Values from experiment

| compound | Pockels coefficient [pm/V], lab-measured |
|---|---|
| ZnTe (at 633 nm, cubic, r41, clamped (high frequency)) | 4.3 |
| KH2PO4 (r14 = r25, unclamped, point group -42m) | -8.3 |
| ZnGeP2 (at 3391.3 nm, r41, clamped, 298 K) | 1.6 |
| BaTiO3 (tetragonal perovskite (4mm), r42 = r51) | 1640 |